Laboratory data

## Ba3Zr0.09Ni0.125Zn0.845Ta1.94O9 (ceramic, perovskite, at microwave frequency)
Lab-measured results
static permittivity: 29.3

## TiO2 (at 1 MHz, in the basal plane, 298 K)
Lab-measured results
static permittivity: 89

## PbZr0.245Ti0.385Mg0.125Nb0.25O3 (ceramic, poled, eps33 at constant stress)
Lab-measured results
static permittivity: 2406

## PbNb2O6 (eps33, free (constant stress))
Lab-measured results
static permittivity: 225

## GaAs (microwave frequency, typical substrate value)
Lab-measured results
static permittivity: 12.5

## CaCO3 (aragonite, at 75 cm wavelength, along a)
Lab-measured results
static permittivity: 9.8

## Ta2O5 (film)
Lab-measured results
static permittivity: 24

## Si (approximate)
Lab-measured results
static permittivity: 11.8

## Na0.43Ca0.57Al1.57Si2.43O8 (plagioclase, radio frequency, natural sample)
Lab-measured results
static permittivity: 6.61

## CaTiO3 (polycrystal, at 1 kHz, 298 K)
Lab-measured results
static permittivity: 150

## BaTiO3 (ceramic, at 1 MHz, 293 K)
Lab-measured results
static permittivity: 1570

## SrSO4 (celestine, at about 100 MHz, along a)
Lab-measured results
static permittivity: 7.7

## LiTaO3 (pyroelectric element, 298 K)
Lab-measured results
static permittivity: 54

## CaCO3 (aragonite, at radio frequency, along b)
Lab-measured results
static permittivity: 9.72

## ZnWO4 (at 5 to 500 kHz, along b, 298 K)
Lab-measured results
static permittivity: 16.1

## Na2HAsO4(H2O)12 (third principal value, monoclinic crystal)
Lab-measured results
static permittivity: 5.28

## Bi2SiO5 (orthorhombic)
Lab-measured results
static permittivity: 30

## MgSO4(H2O)7 (epsomite, at 1.6 MHz)
Lab-measured results
static permittivity: 8.2

## Pb3Sc2WO9 (ceramic, small-signal, approximate, 298 K)
Lab-measured results
static permittivity: 2000

## CdS (hexagonal, point group 6mm, along c)
Lab-measured results
static permittivity: 9.5

## Ge (listed only as dielectric constant)
Lab-measured results
static permittivity: 16

## LaSrAlO4 (I4/mmm, K2NiF4 type, 298 K)
Lab-measured results
static permittivity: 17

## S (aged casting, at 400 MHz)
Lab-measured results
static permittivity: 3.9

## BaMnF4 (at 100 MHz, along c, 298 K)
Lab-measured results
static permittivity: 7